Reported measurements

formula	refractive index (measured)
K2SO4 (at 589 nm, arcanite)	1.5
TlCl (long-wavelength limit, n infinity)	2.162
Si3N4 (at 589 nm, β, depends strongly on additives or impurities, greatest principal value)	2.11
AsS (at 589 nm, realgar, biaxial crystal)	2.684
As2O3 (at 589 nm, cubic (arsenolite))	1.755
CaZn2(AsO4)2(H2O) (C2/c, at 589 nm, prosperite, least principal value)	1.746
Si (Fd-3m, at 6199 nm, diamond cubic)	3.4236
MgF2 (at 589 nm, least principal value)	1.3777
SiO2 (amorphous, at 611 nm, quartz substrate)	1.46
Be3Al2Si6O18 (at 589 nm, beryl, synthetic emerald, Cr-doped, in the basal plane)	1.563
(NH4)3HP2O7 (P21/c, at 589 nm, greatest principal value)	1.531
(H3O)Fe3(SO4)2(OH)6 (R-3m, at 589 nm, hydronium jarosite, in the basal plane)	1.816
NaH2PO4(H2O)2 (at 535 nm, middle principal value)	1.4655
Ca2Mn2B4O7(OH)6 (Pbam, at 589 nm, roweite, middle principal value)	1.658
BaSO4 (at 589 nm, barite, anisotropic crystal)	1.64
TeO2 (n_infinity, electronic long-wavelength limit, in the basal plane)	2.18
Si3N4 (amorphous, film, at 436 nm)	2.051
CaSn(BO3)2 (R-3, at 589 nm, nordenskiöldine, along c)	1.66
Ca3Cr2(SiO4)3 (at 589 nm, uvarovite)	1.863
ZrSiO4 (I41/amd, at 589 nm, zircon, least principal value)	1.92
KH2PO4 (at 600 nm, along c)	1.468
CaB3O3(OH)5(H2O)4 (P21/c, at 589 nm, inyoite, middle principal value)	1.505
GaAs (at 1060 nm, cubic (-43m))	3.5
H2O (at 589 nm, ice I, in the basal plane, 270 K)	1.309
Na2ZrOSiO4 (at 589 nm, greatest principal value)	1.79
SiO2 (at 589 nm, low cristobalite, tetragonal, along c)	1.484
CsBr (long-wavelength limit, n infinity; eightfold-coordinated structure)	1.669
NaCa2Si5Al5O20(H2O)6 (at 589 nm, least principal value)	1.53
CaMg(CO3)2 (R-3, at 589 nm, dolomite, in the basal plane, 293 K)	1.682
Ir (at 1240 nm)	3.15
FePO4(H2O)2 (at 589 nm, strengite, middle principal value)	1.708
Cd (P63/mmc, at 589 nm, hexagonal close-packed)	1.13